Reported measurements

composition, source, density [g/cm³]
NaAl(SO4)2(H2O)6 (tamarugite), experimental, 2.1
"K2ThF6 (Fm-3m, C1 type)", experimental, 4.3
"Mo2C (orthorhombic, 298 K)", experimental, 9.2
KNbO3 (distorted perovskite), experimental, 4.6
"Xe (Fm-3m, fcc)", experimental, 3.8
"Cu5Ge0.5S4 (calvertite, cubic, calculated from X-ray cell)", experimental, 5.2
ZrB2 (pore-free), experimental, 6.1
GaCl3 (P-1), experimental, 2.5